For HfV2, the band gap is zero.

The band gap of HfOsP is 0 eV, as it is metallic.